Measured properties

composition	melting point (measured) [K]
H3PO3	346
Al (ccp)	933
H3PO4 (monoclinic)	315.5
NiBi (incongruent (peritectic))	928
NaO2	825.15
Al (fcc)	932
La (I)	1193
TiC (face-centred cubic)	3433
Bi6Te2O13	1206
MoBe2	2113
O2 (solid)	54.24
TeI	458.15
BaO	2245
CeIn3 (fcc)	1419
CaWO4	1855
CrCl2 (orthorhombic)	1088